{"formula": "ZrO2 (baddeleyite)", "source": "lab-measured", "unit cell": "a = 5.145 Å, b = 5.207 Å, c = 5.311 Å"}
{"formula": "BN (hexagonal (h-BN))", "source": "lab-measured", "unit cell": "a = 2.504 Å, c = 6.66 Å"}
{"formula": "(NH4)Al(SO4)2(H2O)12 (Pa-3, α-alum)", "source": "lab-measured", "unit cell": "a = 12.22 Å"}
{"formula": "SrFe11.2Co0.4Ti0.4O19 (P63/mmc, powder, M-type hexaferrite)", "source": "lab-measured", "unit cell": "a = 5.881 Å, c = 23.019 Å"}
{"formula": "BaCO3 (orthorhombic)", "source": "lab-measured", "unit cell": "a = 8.852 Å, c = 5.266 Å"}
{"formula": "GdZn3 (powder, YZn3 type)", "source": "lab-measured", "unit cell": "a = 6.718 Å, b = 4.439 Å, c = 10.158 Å"}
{"formula": "Al(OH)3 (γ, hydrargillite)", "source": "lab-measured", "unit cell": "a = 8.624 Å, b = 5.06 Å, c = 9.699 Å"}
{"formula": "Sr(Ca0.33Ta0.67)O3 (hexagonal ordered Ba(Sr0.33Ta0.67)O3 type)", "source": "lab-measured", "unit cell": "a = 5.764 Å, c = 7.096 Å"}
{"formula": "Ca3(PO4)2 (β-TCP)", "source": "lab-measured", "unit cell": "a = 10.437 Å, c = 37.42 Å"}
{"formula": "NbOCl3 (tetragonal)", "source": "lab-measured", "unit cell": "a = 10.87 Å"}
{"formula": "YNi4B (CeCo4B type)", "source": "lab-measured", "unit cell": "a = 14.96 Å, c = 6.95 Å"}
{"formula": "Ni0.710P0.220Sn0.070 (Fm-3m, T2, C6Cr23 type, composition from microprobe)", "source": "lab-measured", "unit cell": "a = 11.117 Å"}
{"formula": "Sm3B3N6 (trigonal)", "source": "lab-measured", "unit cell": "c = 6.849 Å"}
{"formula": "Co(NH3)5(H2O)(SO4)(ClO4) (Fm-3m, K2PtCl6 type)", "source": "lab-measured", "unit cell": "a = 10.89 Å"}
{"formula": "Mg(UO2)2(PO4)2(H2O)9 (P4/nmm, synthetic)", "source": "lab-measured", "unit cell": "a = 7.047 Å, c = 19.652 Å"}
{"formula": "ThMg2 (Fd-3m, β, MgCu2 type)", "source": "lab-measured", "unit cell": "a = 8.57 Å"}